Experimental results

According to lab measurements, InP (mean effective mass) has an electron mass of 0.078 m_e.
In the laboratory, Si (density-of-states, all six valleys combined, 300 K) shows an electron mass of 1.09 m_e.
In the laboratory, Ge (1.1e+19 carriers per cm³, n-type, Sb-doped, cyclotron mass at Fermi level, transverse, 1.6 to 35 K) shows an electron mass of 0.083 m_e.
In the laboratory, CaO (700 K) shows an electron mass of 0.5 m_e.
In the laboratory, CdSe (wurtzite, 300 K) shows an electron mass of 0.13 m_e.
In the laboratory, Si (cyclotron mass, all valleys equivalent, along [111]) shows an electron mass of 0.27 m_e.
In the laboratory, Ga0.28In0.72As0.61P0.39 (film, undoped, fit to unresolved resonance, 1.6 K) shows an electron mass of 0.053 m_e.
In the laboratory, PbTe (conductivity (electric-susceptibility) mass, doped samples, 77 K) shows an electron mass of 0.05 m_e.
In the laboratory, GaAs (lower conduction valley, n-type) shows an electron mass of 0.068 m_e.
In the laboratory, InAs0.37Sb0.63 (4 K) shows an electron mass of 0.0082 m_e.
In the laboratory, Bi2Te3 (film, single-crystal film, Bi_Te antisites dominant at surface, surface electron-doped by adsorption, along Γ-M) shows an electron mass of 0.52 m_e.
In the laboratory, CdS (300 K) shows an electron mass of 0.21 m_e.
In the laboratory, AlAs (cubic, X minimum, transverse, 4.2 K) shows an electron mass of 0.19 m_e.
In the laboratory, Ge (<111> valleys, transverse) shows an electron mass of 0.082 m_e.
According to lab measurements, Bi2Te3 (300 K) has an electron mass of 0.32 m_e.
According to lab measurements, Te has an electron mass of 0.135 m_e.
In the laboratory, ZnTe shows an electron mass of 0.122 m_e.
In the laboratory, InAs (density-of-states) shows an electron mass of 0.023 m_e.
In the laboratory, AlAs (zincblende, longitudinal) shows an electron mass of 1.1 m_e.
In the laboratory, Ge (transverse) shows an electron mass of 0.086 m_e.
In the laboratory, PbSe (density-of-states, all valleys, band edge, n-type, 120 K) shows an electron mass of 0.11 m_e.
According to lab measurements, GaAs (zone-centre conduction band minimum) has an electron mass of 0.067 m_e.
In the laboratory, AgCl (rigid-lattice mass, corrected for polaron effect) shows an electron mass of 0.3 m_e.
According to lab measurements, AlSb (F-43m, zincblende, longitudinal) has an electron mass of 1.8 m_e.